Laboratory data

- Co (heat of sublimation at 25 C, 298 K): cohesive energy (experimental) 102 kcal/mol